Measured properties

compound, source, pressure derivative of the bulk modulus
"MgF2 (P42/mnm, rutile type)", lab-measured, 4.2